Values from experiment

compound, source, density [g/cm³]
"Ba2TiSi2O8 (fresnoite, tetragonal)", measured, 4.446
"Mg1.8Fe0.2SiO4 (olivine, 1000 K)", measured, 3.275
"SNSbF6 (Pbca, 293 K)", measured, 3.055
"Ca2Y2(CO3)4(OH)2(H2O)3 (P41212, kamphaugite-(Y))", measured, 3.19
"ZrSiO4 (I41/amd, zircon, 298 K)", measured, 4.669
GeS2 (β (low-temperature form)), measured, 2.99
"N2H5Br (solid, 298 K)", measured, 2.3
"Sb (A7, 293 K)", measured, 6.68
SiO2 (α-tridymite), measured, 2.3
"RbMnCl3(H2O)2 (P-1, β, 293 K)", measured, 2.6
"CsAgO (I-4, KAgO type, X-ray density)", measured, 5.26
"Ru (P63/mmc, hexagonal close packed)", measured, 12.2
TaBr5, measured, 5
(CaO)3(Al2O3)(CaCl2)(H2O)10 (β), measured, 2.12
AcH2 (fcc), measured, 8.35
"MgO(Al2O3)3.5 (Fd-3m, spinel)", measured, 3.61
Na3Au(S2O3)2(H2O)2 (monoclinic), measured, 3.09
"AlOOH (Cmcm, boehmite)", measured, 3.014
"Ag3SbS3 (R3c, pyrargyrite, 299 K)", measured, 5.8506
"Ce (hexagonal, 298 K)", measured, 6.73
"Ce4As3 (I-43d, anti-Th3P4 type)", measured, 7.028
"Fe3O4 (Fd-3m, magnetite, specific gravity of natural mineral)", measured, 5.18
Ca2.72Na1.28Al5.04Si6.96O24(CO3)0.68Cl0.32 (scapolite), measured, 2.66
"VN (Fm-3m, B1 rock-salt, calculated from X-ray lattice constant)", measured, 6.102